Task: give the experimental result for Na2SO3 (P-3, for Na-O).
Answer: bond length 2.45 Å

Task: give the experimental result for P4O6S4 (tetragonal crystal, for P-S).
Answer: bond length 1.85 Å

Q: What bond length has been measured for EuTe (Fm-3m, NaCl type (B1), for Eu-Te)?
A: 3.292 Å.

Task: give the experimental result for CaCrSi4O10 (four square planar bonds, for Cr-O).
Answer: bond length 2 Å

Q: What bond length has been measured for ThTi2O6 (C2/m, β, brannerite, shortest in distorted octahedron, for Ti-O)?
A: 1.83 Å.

Task: give the experimental result for NaCl (for Na-Cl, 298 K).
Answer: bond length 2.814 Å

Q: What bond length has been measured for MgSiO3 (clinopyroxene, mean over M1 octahedral site, for Mg-O)?
A: 2.07 Å.

Q: What bond length has been measured for Mg2SiO4 (Pnma, forsterite, Si-O(2), one bond, for Si-O)?
A: 1.654 Å.

Q: What bond length has been measured for Tl2O3 (Ia-3, Mn2O3 type, mean distance, six-coordinate metal, for Tl-O)?
A: 2.27 Å.

Q: What bond length has been measured for In2Mo6Se6 (P63/m, Tl2Mo6Se6 type, shortest of the Mo-chalcogen distances, for Mo-Se)?
A: 2.604 Å.

Task: give the experimental result for Cr2GeC (P63/mmc, H-phase, for Ge-Ge).
Answer: bond length 2.95 Å

Task: give the experimental result for Na0.776K0.024Ba0.2Nb0.72Sb0.08Ti0.2O3 (ceramic, cubic, for Nb-O).
Answer: bond length 1.9694 Å

Q: What bond length has been measured for AlOOH (Pnma, diaspore, for O-H)?
A: 0.989 Å.

Q: What bond length has been measured for CdSb (oP16, for Cd-Sb)?
A: 2.81 Å.

Task: give the experimental result for ScMnSi (P-62m, Fe2P type, for Mn-Si).
Answer: bond length 2.47 Å

Task: give the experimental result for C60 (Pa-3, powder, simple cubic, 6:6 bond shared by two hexagons, for C-C, 5 K).
Answer: bond length 1.391 Å